Laboratory data

Measurements on PuGe2 (I41/amd, ThSi2 type) yield a density of 10.98 g/cm³.
By experiment, one obtains for Mn2Mo3O8 (P63mc) a density of 5.85 g/cm³.
By experiment, one obtains for Pr (Im-3m, β (bcc), high-temperature phase, stable above 798 C) a density of 6.64 g/cm³.
By experiment, one obtains for NaAlSi3O8 (P-1, low-temperature albite) a density of 2.63 g/cm³.
Measurements on NH4NO3 (orthorhombic) yield a density of 1.72 g/cm³.
Measurements on CaZn2(PO4)2(H2O)2 (P2/c, scholzite, X-ray density) yield a density of 3.11 g/cm³.
Measurements on K3Sb (Fm-3m, cubic, BiF3 type) yield a density of 2.59 g/cm³.
By experiment, one obtains for NH4H2PO4 a density of 1.795 g/cm³.
By experiment, one obtains for MgSiO3 (clinoenstatite, theoretical (X-ray) density) a density of 3.19 g/cm³.
Measurements on LiFe(PO4)(OH) (tavorite, measured specific gravity) yield a density of 3.29 g/cm³.
By experiment, one obtains for CuCl2(H2O)2 (eriochalcite, given as specific gravity) a density of 2.47 g/cm³.
By experiment, one obtains for MnO2 (pyrolusite, given as specific gravity) a density of 5 g/cm³.
Measurements on H2O (hexagonal ice, 273 K) yield a density of 0.92 g/cm³.
Measurements on WSi2 (I4/mmm, tetragonal MoSi2 type) yield a density of 9.88 g/cm³.
Measurements on AlNH4(SO4)2 (298 K) yield a density of 2.4 g/cm³.
Measurements on Er2(SO4)3(H2O)8 (monoclinic) yield a density of 3.18 g/cm³.
Measurements on Po (α (cubic)) yield a density of 9.196 g/cm³.
By experiment, one obtains for Na2MoO4(H2O)2 (Pbca) a density of 2.566 g/cm³.
Measurements on CaMoO4 (I41/a, powellite) yield a density of 4.34 g/cm³.
Measurements on H3PO4 (P21/c, monoclinic, 298 K) yield a density of 1.99 g/cm³.
Measurements on CaSeO4(H2O)2 yield a density of 2.672 g/cm³.
By experiment, one obtains for Pu (Im-3m, epsilon, bcc, high-temperature phase, not at room temperature) a density of 16.51 g/cm³.
Measurements on Ti2GeC (211 MAX phase, theoretical density from lattice parameters) yield a density of 5.68 g/cm³.
By experiment, one obtains for ICl (β, 273 K) a density of 3.66 g/cm³.
Measurements on Dy (293.2 K) yield a density of 8.556 g/cm³.
Measurements on HgS (specific gravity relative to water) yield a density of 8.124 g/cm³.
Measurements on PbMg0.5Te0.5O3 (perovskite, from unit-cell volume) yield a density of 8.621 g/cm³.
Measurements on EuCe2Se4 (I-43d, Th3P4 type) yield a density of 6.77 g/cm³.
By experiment, one obtains for K2UF6 (β2, hexagonal) a density of 4.77 g/cm³.
Measurements on Nd (293 K) yield a density of 7.006 g/cm³.
Measurements on VBe2 (specific gravity) yield a density of 3.8 g/cm³.
By experiment, one obtains for Mn (I-43m, polycrystal, alpha, electrolytic, degassed to remove hydrogen) a density of 7.48 g/cm³.